According to lab measurements, Zn2AsO4OH (Pnnm, at 589 nm, adamite, natural mineral, varies with composition, middle principal value) has a refractive index of 1.742.